FeCo (nominal 50% Fe, 50% Co alloy (Permendur)) | measured | resistivity 7 μΩ cm
Cd (273 K) | measured | resistivity 6.83 μΩ cm